- CdSe (P63mc, wurtzite): bulk modulus (experimental) 53.7 GPa
- Fe (Im-3m, bcc): bulk modulus (experimental) 172 GPa
- YBa2Cu4O8 (powder, fitted with B' = 8): bulk modulus (experimental) 112 GPa
- Ni2SiO4 (Fd-3m, γ (spinel), isothermal, Birch-Murnaghan fit with K' fixed at 4): bulk modulus (experimental) 223 GPa
- Ar (Fm-3m, fcc): bulk modulus (experimental) 2.7 GPa
- KCl (cubic, 160 K): bulk modulus (experimental) 19.2 GPa
- FeCO3 (siderite, 300 K): bulk modulus (experimental) 117 GPa
- NaBr (Fm-3m, rocksalt, 293 K): bulk modulus (experimental) 19.9 GPa